Reported measurements

composition & method & unit cell \\
\hline
BaPbTe2O6 (orthorhombic) & experiment & a = 5.941 Å, b = 8.598 Å, c = 13.856 Å \\
CeNi (CrB type (Bf)) & experiment & a = 3.77 Å, b = 10.46 Å, c = 4.37 Å \\
TiS2 (P-3m1, CdI2 type) & experiment & c = 5.691 Å \\
Cs2CrF6 (cubic) & experiment & a = 9.004 Å \\
Na4Ca2Mg3Al8(SO4)10(SiO4)2(OH)10(H2O)40 (chessexite) & experiment & a = 13.7 Å, b = 27.96 Å, c = 9.99 Å \\
EuAl1.2ErSi2.8O1.2N5.8 (hexagonal) & experiment & a = 6.036 Å, c = 9.909 Å \\
Xe (Fm-3m, fcc, 162 K) & experiment & a = 6.35 Å \\
Li2HfTeO6 (R3) & experiment & a = 5.164 Å, c = 13.782 Å \\
CaSiO3 (wollastonite-5T) & experiment & a = 38.6 Å, b = 7.3 Å, c = 7.06 Å \\
TiCl2 (P-3m1, CdI2 type (C6)) & experiment & a = 3.56 Å, c = 5.88 Å \\
H2O (P63/mmc, C10, 273 K) & experiment & a = 4.51 Å, c = 7.34 Å \\
LiAl (Fd-3m, NaTl type, 300 K) & experiment & a = 6.37 Å \\
SnSe (powder, β, TlI type, high temperature, printed as both 825 and 835 K) & experiment & a = 4.31 Å, b = 11.705 Å, c = 4.318 Å \\
Ag0.5Al2.5S4 (spinel) & experiment & a = 10.052 Å \\
Ti0.867Mn0.133 (Im-3m, bcc (βTi)) & experiment & a = 3.203 Å \\
CuLa3SiSe7 (hexagonal) & experiment & a = 10.61 Å \\
CeN (Fm-3m, NaCl type, 298 K) & experiment & a = 5.019 Å \\
Tl7Pb22As55S108 (heptasartorite) & experiment & a = 29.269 Å, b = 7.877 Å, c = 20.128 Å \\
La0.8Sr0.2Ga0.8Mg0.2O3 (powder, monoclinic perovskite, oxygen-deficient (O3-delta), nominal composition, sintered at 1300 C, impurity phases present) & experiment & b = 5.54 Å, c = 5.515 Å \\
CaMg4Al5B3Si6O27(OH)4 (R3m, uvite (tourmaline), 298 K) & experiment & a = 15.86 Å, c = 7.19 Å \\
MnOOH (manganite (γ)) & experiment & a = 8.88 Å, b = 5.25 Å, c = 5.71 Å \\
NiSb (P63/mmc, NiAs type (B8_1)) & experiment & c = 5.16 Å \\
Tl5Te3 (I4/m) & experiment & a = 8.917 Å, c = 12.613 Å \\
(NH4)2GeF6 (J1_13 type) & experiment & a = 5.86 Å, c = 4.79 Å \\